compound & method & density [g/cm³] \\
\hline
BaCO3 (witherite) & experiment & 4.2865 \\
EuB6 (theoretical density) & experiment & 4.99 \\
AgCl & experiment & 5.58 \\
SiO2 (amorphous, film, epitaxially deposited oxide) & experiment & 2.3 \\
MnOOH (groutite, given as specific gravity) & experiment & 4.2 \\
CsBr (cubic, 298 K) & experiment & 4.456 \\
Li2O (given as specific gravity) & experiment & 2.012 \\
Cu2CdSnSe4 (tetragonal, experimental) & experiment & 5.76 \\
CaAl2Si2O8 (anorthite) & experiment & 2.74 \\
CuS (covellite) & experiment & 4.681 \\
EuO (Fm-3m, rock salt) & experiment & 8.2 \\
Ca(H2PO4)2(H2O) (triclinic, 289 K) & experiment & 2.22 \\
Mn11Ge8 (orthorhombic) & experiment & 7.38 \\
DyCr3S6 (orthorhombic) & experiment & 4.609 \\
Sn (β (white tin, tetragonal)) & experiment & 7.28 \\
SiO2 (Fd-3m, high cristobalite, 773 K) & experiment & 2.2 \\
KMg3(AlSi3O10)F2 (fluor-phlogopite 1M, 298 K) & experiment & 2.878 \\
TiO2 (P42/mnm, rutile, printed as specific gravity) & experiment & 4.2 \\
BaTi4O9 (given as specific gravity) & experiment & 4.6 \\
CaNaBeSi2O6F (leucophanite, calculated from X-ray cell) & experiment & 2.948 \\
BN (F-43m, zincblende) & experiment & 3.4 \\
TaB (orthorhombic, theoretical density) & experiment & 14.19 \\
La1.4Sm0.6SiO5 (solid solution) & experiment & 5.88 \\
CdTe & experiment & 5.855 \\
SrCl2(H2O)6 (P321) & experiment & 1.954 \\
Sb (given as specific gravity) & experiment & 6.61 \\
Lu3Al5O12 (Ia-3d, garnet, Ce-doped) & experiment & 6.67 \\
YB12 (Fm-3m, cubic) & experiment & 3.44 \\
MnSiO3 (rhodonite) & experiment & 3.727 \\
ZnS (sphalerite) & experiment & 4.1 \\
AgInP2O7 (monoclinic, calculated from X-ray cell) & experiment & 4.67 \\
Ru (given as specific gravity) & experiment & 12.44 \\